Reported measurements

Measurements on Si (film, at 2000 nm) yield a refractive index of 3.3.
Measurements on ZrO2 (film, at 400 nm, monoclinic, polycrystalline film, average index) yield a refractive index of 2.068.